formula, source, electron mobility [m²/(V s)]
"InSb (highest purity material, 300 K)", measured, 7
"InP (pure material, approximate)", measured, 0.5